Values from experiment

- BaTiO3 (ceramic, poled ceramic, poling axis = 3): elastic constant C13 (measured) 66.2 GPa
- Mg (adiabatic, 298 K): elastic constant C13 (measured) 21.4 GPa
- BeO (hexagonal, 298 K): elastic constant C13 (measured) 88.48 GPa
- Be (hexagonal, adiabatic, 300 K): elastic constant C13 (measured) 14 GPa
- Co (hexagonal, adiabatic): elastic constant C13 (measured) 102.7 GPa
- Bi (trigonal, adiabatic, 298 K): elastic constant C13 (measured) 24.7 GPa
- Te (293 K): elastic constant C13 (measured) 27.5 GPa
- Co (P63/mmc, hcp, 523 K): elastic constant C13 (measured) 100.3 GPa
- Mg (P63/mmc, hcp, 298 K): elastic constant C13 (measured) 21.4 GPa
- Te: elastic constant C13 (measured) 24.5 GPa
- Bi (adiabatic, 301 K): elastic constant C13 (measured) 24.5 GPa
- Al2BeO4 (chrysoberyl, 298 K): elastic constant C13 (measured) 111 GPa
- Cd (P63/mmc, hcp, 298 K): elastic constant C13 (measured) 40.1 GPa
- CaSO4(H2O)2: elastic constant C13 (measured) 26.8 GPa
- Mg1.8Fe0.2SiO4 (olivine, 300 K): elastic constant C13 (measured) 71.2 GPa
- UPt3 (hexagonal, from quasi-shear mode): elastic constant C13 (measured) 169.5 GPa